Laboratory data

When Fe14BPr2H5 (tetragonal) is measured, the unit cell is a = 9.006 Å, c = 12.464 Å.
When Cu((UO2)(PO4))2(H2O)12 (P4/nnc, torbernite) is measured, the unit cell is a = 7.027 Å, c = 20.807 Å.
When Pb2ZnF6 (P42/nbc, tetragonal) is measured, the unit cell is a = 7.92 Å, c = 16.33 Å.
Researchers measured HfP2O7 (K6_1) and found that its unit cell is a = 8.18 Å.
Researchers measured Na96(H2O)216Si96Al96O384 (Fm-3c, LTA, Linde Type A, hydrated zeolite) and found that its unit cell is a = 24.61 Å.
Researchers measured CaMn0.9Nb0.1O2.983 (powder, orthorhombic perovskite) and found that its unit cell is a = 5.332 Å, b = 7.512 Å, c = 5.307 Å.
When Mn5Ge3 (P63/mcm, Mn5Si3 type) is measured, the unit cell is a = 7.18 Å.
Researchers measured MgTl2(PO3)4 and found that its unit cell is a = 11.205 Å, b = 12.83 Å, c = 7.755 Å.
Researchers measured PtTl2 (I4/mcm, CuAl2 type) and found that its unit cell is a = 6.822 Å, c = 5.563 Å.
Researchers measured K3C60 and found that its unit cell is a = 14.25 Å.
When TlSb5S8 (parapierrotite, synthetic) is measured, the unit cell is a = 8.098 Å, b = 19.415 Å, c = 9.059 Å.
When Cu2FeGeSe4 (tetragonal) is measured, the unit cell is a = 5.601 Å.